Measured properties

When Ni is measured, the work function is 4.8 eV.
When Ni ((100) face) is measured, the work function is 5.2 eV.
When Re (polycrystal, less well substantiated) is measured, the work function is 5 eV.
Researchers measured W (Im-3m, (100) face, bcc) and found that its work function is 4.6 eV.